Reported measurements

Measurements on Y0.9Si0.1C1.35 (A2C3 structure, cubic) yield a superconducting temperature of 11.3 K. By experiment, one obtains for Pd (film, disordered by irradiation) a superconducting temperature of 3.2 K. Measurements on Bi2Sr1.6La0.4CuO6.1 yield a superconducting temperature of 35.5 K. Measurements on SnMo6Se8 (Chevrel) yield a superconducting temperature of 6.8 K. By experiment, one obtains for Sr2RuO4 (pure) a superconducting temperature of 1.5 K. Measurements on As4La3 (I-43d, cI28 (Th3P4 type)) yield a superconducting temperature of 0.6 K. By experiment, one obtains for In4SbTe3 (Fm-3m, NaCl type) a superconducting temperature of 1.5 K. Measurements on Ti65Nb30Ta5 (polycrystal, recrystallized 875 C, then cold drawn wire) yield a superconducting temperature of 8.9 K. By experiment, one obtains for Nb (film, rf sputtered, 2000 nm thick, resistivity ratio 4.11) a superconducting temperature of 9.1 K. Measurements on SrTiO3 (perovskite, oxygen-deficient, SrTiO3-δ) yield a superconducting temperature of 0.55 K. Measurements on Nb2N yield a superconducting temperature of 8.6 K. Measurements on Nb76.3Sn7.1Al14.3Ge2.3 (Pm-3n, Cr3Si type) yield a superconducting temperature of 13.9 K. By experiment, one obtains for BaPb0.7Bi0.3O3 (I4/mcm, tetragonal perovskite, approximate, maximum of the composition series) a superconducting temperature of 13 K. By experiment, one obtains for Pb (approximate value) a superconducting temperature of 7.2 K. Measurements on NbSe2 (P63/mmc, 2H, approximate value) yield a superconducting temperature of 7 K. By experiment, one obtains for B0.3Ru0.7 (D102) a superconducting temperature of 2.58 K. Measurements on Sm0.5Ho0.5Ba2Cu3O7 yield a superconducting temperature of 90 K. By experiment, one obtains for Ta7Mo33W5Re35Ru20 (tetragonal) a superconducting temperature of 6.13 K. Measurements on CuS (P63/mmc, covellite, approximate value) yield a superconducting temperature of 1.6 K. Measurements on HgBa2CaCu2O6 (Hg-1212) yield a superconducting temperature of 122 K. Measurements on GdBa2Cu3O7 (ceramic, orthorhombic YBa2Cu3O7 type, zero resistance, oxygen annealed, nominal oxygen content) yield a superconducting temperature of 91 K. Measurements on Ba0.6K0.4BiO3 (cubic perovskite, oxygen content 3-delta) yield a superconducting temperature of 29.8 K. By experiment, one obtains for YBa2Cu3O6.45 (Pmmm, orthorhombic) a superconducting temperature of 56 K. By experiment, one obtains for Tl2Ba2Ca2Cu3O10 (oxygen stoichiometry approximate) a superconducting temperature of 125 K. By experiment, one obtains for YBa2Cu3O7 (optimal oxygen content, O7-δ) a superconducting temperature of 92 K. Measurements on TaN (Fm-3m, B1 (NaCl type), about 6% nonmetal vacancies) yield a superconducting temperature of 8.7 K. By experiment, one obtains for YBa2Cu3O7 (film, zero resistance, plasma-enhanced CVD film grown at 580 C) a superconducting temperature of 85 K. Measurements on Sn (I41/amd, white tin) yield a superconducting temperature of 3.69 K. By experiment, one obtains for Mo30Nb5Re30Ru30Zr5 (I-43m) a superconducting temperature of 5.3 K. By experiment, one obtains for MgB2 (polycrystal, onset, AC susceptibility, iron-clad wire) a superconducting temperature of 37.18 K. By experiment, one obtains for Nb0.75Ti0.25N0.76C0.21 (Fm-3m, B1 (NaCl), onset; metal ratio nominal, N and C contents analysed) a superconducting temperature of 17.9 K. Measurements on Tl2Ba2CaCu2O8 (Tl-2212) yield a superconducting temperature of 112.1 K.